Ba(Ce0.5Pa0.5)O3 (perovskite-type) by measurement -> density 7.228 g/cm³
Sb2S3 (orange-red precipitated modification) by measurement -> density 4.12 g/cm³
K3H(SO4)2 (monoclinic) by measurement -> density 2.59 g/cm³
BaAl3(PO4)(PO3OH)(OH)6 (Cm, gorceixite, calculated from cell) by measurement -> density 3.41 g/cm³
B13N2 by measurement -> density 2.666 g/cm³
CaHAsO4(H2O)2 (pharmacolite, synthetic) by measurement -> density 2.71 g/cm³
Ca(OH)2 (P-3m1, portlandite, X-ray density, 299 K) by measurement -> density 2.2415 g/cm³
Na3.7Sn (Pnma, X-ray density) by measurement -> density 2.17 g/cm³
CuO (C2/c, tenorite, X-ray density, 299 K) by measurement -> density 6.509 g/cm³
Mg3Cr2Al18 (Fd-3m) by measurement -> density 2.86 g/cm³
Cr2O3 (theoretical full density) by measurement -> density 5.2 g/cm³
Zr (P63/mmc, α (hcp), commercially pure grade 702, may contain Hf, 293 K) by measurement -> density 6.51 g/cm³
Ca(UO2)4(SO4)2(OH)6(H2O)6 (rabejacite, calculated from X-ray cell) by measurement -> density 4.31 g/cm³
Na3BP2 (monoclinic, X-ray density) by measurement -> density 1.696 g/cm³
BaF2 by measurement -> density 4.85 g/cm³
BN (F-43m, polycrystal, cubic, compact pressed at 2440 C, no residual graphitic BN) by measurement -> density 3.49 g/cm³
H2O (P41212, ice IX, 110 K) by measurement -> density 1.16 g/cm³
NaBSi3O8 (P-1, reedmergnerite) by measurement -> density 2.78 g/cm³
Al2SiO4F1.5(OH)0.5 (topaz, natural, 15.48% F, 2.45% water) by measurement -> density 3.532 g/cm³
Cu7Te5 (orthorhombic, directly measured, natural mineral) by measurement -> density 7.54 g/cm³
Ba(UO2)2(PO4)2(H2O)6 (P4/nmm, meta-uranocircite II) by measurement -> density 4 g/cm³
Na4P2O7(H2O)10 by measurement -> density 1.8 g/cm³
Be3Al2Si6O18 (beryl, 298 K) by measurement -> density 2.68 g/cm³
Ca2(IO3)2(CrO4) (dietzeite) by measurement -> density 3.69 g/cm³
Li2SiO3 (298 K) by measurement -> density 2.52 g/cm³
BaNa2Al4Si4O16 (banalsite, natural mineral, near-ideal composition) by measurement -> density 3.065 g/cm³
Pr (P63/mmc, α, dhcp) by measurement -> density 6.773 g/cm³
AsSb (R-3m, allemontite) by measurement -> density 6.277 g/cm³
Na9(SO4)4(IO3) (hectorfloresite, calculated from X-ray cell) by measurement -> density 2.9 g/cm³
PrOF by measurement -> density 6.4 g/cm³
Pb(OH)Cl (laurionite, printed as specific gravity) by measurement -> density 6.24 g/cm³
CsFePdF6 (cubic) by measurement -> density 4.51 g/cm³